Experimental results

V2C (hcp) by measurement -> unit cell a = 2.902 Å, c = 4.577 Å